Values from experiment

Rh (Fm-3m, fcc, 293 K) | lab-measured | heat capacity 25 J/(mol K)